composition & method & unit cell \\
\hline
NaLa(MoO4)2 (I41/a, scheelite) & experiment & a = 5.344 Å, c = 11.73 Å \\
Ba(Co0.5Mo0.5)O3 (perovskite) & experiment & a = 4.043 Å \\
TiP (TiP type, hexagonal) & experiment & a = 3.499 Å, c = 11.703 Å \\
CuAg7HgPb7Sb24S48 (andreadiniite) & experiment & a = 19.095 Å \\
La0.667Ca0.333MnO3 (powder, orthorhombic perovskite) & experiment & a = 5.449 Å, b = 7.695 Å, c = 5.464 Å \\
GdNi0.8Ga0.2 (α-ITl type) & experiment & a = 3.78 Å, b = 10.39 Å, c = 4.297 Å \\
HgCl2 (orthorhombic) & experiment & a = 5.963 Å, b = 12.735 Å, c = 4.325 Å \\
SrFe10Al2O19 (powder, M-type hexaferrite) & experiment & a = 5.828 Å, c = 23 Å \\
AmMo6Se8 (R-3, rhombohedral, hexagonal axes) & experiment & a = 9.45 Å, c = 11.91 Å \\
Ir0.44Ru0.56 (hP2) & experiment & a = 2.718 Å, c = 4.331 Å \\
Cu2Pd3Se4 (jaguéite, monoclinic) & experiment & a = 5.672 Å, b = 9.91 Å, c = 6.264 Å \\
ThC (Fm-3m, B1) & experiment & a = 5.322 Å \\
LaCuMg2 (Fm-3m, BiF3 type) & experiment & a = 7.302 Å \\
Lu2Fe17 (300 K) & experiment & a = 8.395 Å, c = 8.293 Å \\
EuB6 (Pm-3m, CaB6 type, varies with boron content) & experiment & a = 4.178 Å \\
IrS2 (powder, marcasite-related, Pnam setting) & experiment & a = 19.791 Å, b = 5.624 Å, c = 3.567 Å \\
Na2ZrSiO5 & experiment & a = 13.92 Å, b = 5.46 Å, c = 13.7 Å \\
ErNiSi2 (CeNiSi2 type) & experiment & a = 3.917 Å, b = 15.935 Å, c = 3.917 Å \\
Na2S (Fm-3m, antifluorite) & experiment & a = 6.539 Å \\
SrFe8Al4O19 (powder, M-type hexaferrite) & experiment & a = 5.779 Å, c = 22.83 Å \\
Li2BeF4 (orthorhombic) & experiment & a = 10.08 Å, b = 12.45 Å, c = 4.92 Å \\
ThC (fcc) & experiment & a = 5.346 Å \\
Pd12Ga4.5As2.5 (hexagonal) & experiment & a = 9.425 Å, c = 3.708 Å \\
Sb2Tl7 (Im-3m, cubic) & experiment & a = 11.59 Å \\
VOSO4 (P4/n, powder, α) & experiment & a = 6.261 Å, c = 4.101 Å \\
LuFeZn3O6 (R-3m, (1,3)-type) & experiment & a = 3.358 Å, c = 40.99 Å \\
RhGeTe (orthorhombic) & experiment & a = 6.358 Å, b = 6.388 Å, c = 11.49 Å \\
Er3Al5O12 (Ia-3d, garnet) & experiment & a = 11.962 Å \\
Cu (fcc, 100 K) & experiment & a = 3.605 Å \\
CoPt (P4/mmm, CuAu I type (L1_0), primitive tetragonal cell) & experiment & a = 2.682 Å \\
Ge4S6Br4 (triclinic) & experiment & c = 10.106 Å \\
Ca4Al2(OH)14(H2O)12 (α1) & experiment & a = 5.77 Å, c = 64.08 Å \\